Values from experiment

[experimental] LiI (intrinsic, 523 to 623 K): activation energy of ionic conduction = 0.92 eV
[experimental] Li0.34La0.51TiO2.94 (perovskite, for Li): activation energy of ionic conduction = 0.4 eV
[experimental] Ag4I2WO4 (polycrystal, high-temperature region, pressed pellet, for Ag): activation energy of ionic conduction = 0.07 eV
[experimental] KH2PO4 (above about 180 C, from sigma proportional to exp(-U/kT), for H, along c): activation energy of ionic conduction = 0.78 eV
[experimental] Li3.7Ga0.1GeO4 (approximate, same for all compositions of the solid solution, for Li): activation energy of ionic conduction = 0.5 eV
[experimental] Li2B4O7 (below 390 K, assigned to intrinsic regime, for Li, along [001]): activation energy of ionic conduction = 0.54 eV
[experimental] Ag2HgI4 (α, 323 to 366 K): activation energy of ionic conduction = 0.37 eV
[experimental] Li2SO4 (fcc, high-temperature phase, from sigma*T, for Li): activation energy of ionic conduction = 0.43 eV
[experimental] La10Si6O27 (P63/m, ceramic, apatite, total conductivity including grain boundaries, from sigma*T Arrhenius fit, for O): activation energy of ionic conduction = 0.76 eV
[experimental] AgI (α, for Ag, 419 to 828 K): activation energy of ionic conduction = 0.05 eV
[experimental] LiZr2(PO4)3 (α, above the α' to α transition, for Li): activation energy of ionic conduction = 0.39 eV
[experimental] KAl2(AlSi3O10)(OH)2 (muscovite): activation energy of ionic conduction = 0.75 eV
[experimental] NaBr (Fm-3m, NaCl structure, from conductivity times T, 613 to 723 K): activation energy of ionic conduction = 0.8 eV
[experimental] KCl (753 to 953 K): activation energy of ionic conduction = 1.9 eV
[experimental] SrBi2Ta1.85W0.15O9 (ceramic, intrinsic region, for O, 573 to 973 K): activation energy of ionic conduction = 2 eV
[experimental] Ag2Hg0.25S0.5I1.5 (for Ag): activation energy of ionic conduction = 0.12 eV
[experimental] AgCl (for Ag, 523 to 723 K): activation energy of ionic conduction = 1 eV
[experimental] (CeO2)0.85(CaO)0.15 (for O): activation energy of ionic conduction = 0.75 eV
[experimental] PbCl2 (from exp(-E/kT) fit of conductivity, for Cl): activation energy of ionic conduction = 0.36 eV
[experimental] LiNbO3 (near-stoichiometric, 49.5 mol% Li2O, vapor transport equilibrated, low hydrogen content, for Li): activation energy of ionic conduction = 1.4 eV
[experimental] LiF (intrinsic): activation energy of ionic conduction = 2 eV
[experimental] RbAl11O17 (β-alumina, for Rb): activation energy of ionic conduction = 0.39 eV
[experimental] Zr0.89Mg0.11O1.89 (below 1200 °C, for O): activation energy of ionic conduction = 0.91 eV
[experimental] Sm0.2Ce0.8O1.9 (ceramic, high-temperature range, solid-state reaction sample, for O): activation energy of ionic conduction = 0.85 eV
[experimental] Ba2In2O5 (ceramic, for O): activation energy of ionic conduction = 0.75 eV
[experimental] (Mg0.1Hf0.9)1.05Nb(PO4)3 (R-3c, NASICON type, for Mg): activation energy of ionic conduction = 0.66 eV
[experimental] LiFePO4 (nominally pure, for Li, along a): activation energy of ionic conduction = 0.74 eV
[experimental] Zr0.85Y0.15O1.925 (Fm-3m, for O): activation energy of ionic conduction = 0.8 eV
[experimental] LiIO3 (α (hexagonal), at 100 Hz, just above the 243 K superionic transition, for Li, along c): activation energy of ionic conduction = 0.14 eV
[experimental] KCl (intrinsic, high-temperature range, 773 to 998 K): activation energy of ionic conduction = 2 eV
[experimental] Ba3Ca1.18Nb1.82O8.73 (complex perovskite, oxide-ion part of the total conductivity, for O): activation energy of ionic conduction = 0.54 eV
[experimental] Na3Zr2Si2PO12 (monoclinic NASICON, for Na): activation energy of ionic conduction = 0.28 eV